Measured properties

C (diamond, purest material, drift, 300 K) | lab-measured | electron mobility 1800 cm²/(V s)
SiC (4H, bulk, 300 K) | lab-measured | electron mobility 900 cm²/(V s)
Cd0.19Hg0.81Te (film, 5e+16 carriers per cm³, n-type, as-grown by MBE at 110 C, twinned, Hall, 300 K) | lab-measured | electron mobility 1500 cm²/(V s)
MoS2 (P63/mmc, 2H, n-type) | lab-measured | electron mobility 100 cm²/(V s)
InN (film, 3e+16 carriers per cm³, n-type, 150 K) | lab-measured | electron mobility 5000 cm²/(V s)
SnSe0.98Br0.02 (polycrystal, 5.9e+17 carriers per cm³, n-type, nominal composition, grain-boundary limited, Hall) | lab-measured | electron mobility 0.87 cm²/(V s)
AgCl (approximate, 298 K) | lab-measured | electron mobility 50 cm²/(V s)
GaAs (impurity-free, nondegenerate, Hall, 300 K) | lab-measured | electron mobility 8500 cm²/(V s)
SrTiO3 (n-type, oxygen-deficient, approximate) | lab-measured | electron mobility 6 cm²/(V s)
HgS (hexagonal, 300 K) | lab-measured | electron mobility 11 cm²/(V s)
CdSb (298 K) | lab-measured | electron mobility 300 cm²/(V s)
GaAs (pure, 300 K) | lab-measured | electron mobility 10000 cm²/(V s)
Ga0.55In0.45Sb (polycrystal, 6.3e+17 carriers per cm³, 300 K) | lab-measured | electron mobility 12500 cm²/(V s)
PbTe (cubic) | lab-measured | electron mobility 2100 cm²/(V s)
In2O3 (film, 1.1e+21 carriers per cm³, Sn-doped (ITO), sputtered, annealed in Ar+H2, Hall) | lab-measured | electron mobility 42 cm²/(V s)
InP (film, 2.8e+15 carriers per cm³, n-type, undoped epitaxial layer, GSMBE, Hall, 77 K) | lab-measured | electron mobility 40200 cm²/(V s)
Cd2SnO4 (Fd-3m, film, spinel, approximate maximum over carrier concentration, sputtered and annealed polycrystalline film, Hall) | lab-measured | electron mobility 80 cm²/(V s)
GaP (F-43m, zincblende, approximate, doping below 1e15 cm-3, 300 K) | lab-measured | electron mobility 200 cm²/(V s)
GaAs (6.8e+18 carriers per cm³, n-type, Te-doped, Czochralski, 300 K) | lab-measured | electron mobility 1200 cm²/(V s)
WSe2 (layered dichalcogenide, approximate, in the basal plane) | lab-measured | electron mobility 100 cm²/(V s)
ZnO (P63mc, wurtzite, n-type, grown by chemical vapour transport, Hall, 298 K) | lab-measured | electron mobility 205 cm²/(V s)
InN (P63mc, film, 1.2e+18 carriers per cm³, wurtzite, optical mobility from plasma broadening, using calculated effective mass) | lab-measured | electron mobility 950 cm²/(V s)
Ge (maximum value) | lab-measured | electron mobility 3900 cm²/(V s)
TlInTe2 | lab-measured | electron mobility 420 cm²/(V s)